| Crystal | Band gap (eV) |
|---|---|
| Y3Ga5O12 | 6.6 |
| V3Ga | 0 |